Experimental results

Experiment gives CoCl2 (CdCl2 type, for Co, 293 K) an effective paramagnetic moment of 5.47 μB.
Experiments find that Co2HfGa (Fm-3m, L2_1, for Co) has an effective paramagnetic moment of 1.29 μB.
Experiment gives HoRu2Ge2 (for Ho) an effective paramagnetic moment of 11.1 μB.
Experiments find that VOSO4(H2O)5 (for V) has an effective paramagnetic moment of 1.73 μB.